Values from experiment

composition, source, Néel temperature [K]
"HoH2 (Fm-3m, fluorite type, upper of two transitions)", experimental, 4.7
"AgF2 (Pbca, α, canted antiferromagnet)", experimental, 163
MnOOH (manganite), experimental, 40
YBa2Cu3O6 (approximate value), experimental, 450
Nb2Co4O9 (powder), experimental, 27
"Fe0.9Co0.1Si (P213, B20, helimagnetic ordering)", experimental, 11
"ZnCr2Se4 (Fd-3m, spinel, onset of planar screw (helical) spin structure)", experimental, 20
FeOOH (α), experimental, 393.3
NiO (NaCl structure), experimental, 525
"CrPS4 (C2/m, bulk, A-type, approximate)", experimental, 36
U(Pt0.99Pd0.01)3 (long-range static order; weak fluctuating order persists to 6 K), experimental, 1.8
"CaIrO3 (Cmcm, post-perovskite)", experimental, 110
CsMnI3 (lower of two successive magnetic transitions (TN2)), experimental, 8.2
"Ho (basal-plane spiral antiferromagnet, zero pressure)", experimental, 133
VOSO4 (β), experimental, 25
YBa2Cu3O6, experimental, 450
CeIr(In0.925Cd0.075)5 (approximate value), experimental, 2.5
"NaVS2 (type II, approximate; simultaneous first-order structural distortion)", experimental, 50
Cr0.97Rh0.03, experimental, 560
NiWO4 (P2/c), experimental, 67
TbRhIn5 (tetragonal), experimental, 45.5
GdCo2Si2 (I4/mmm), experimental, 43
MnO, experimental, 113
Cr2O3, experimental, 310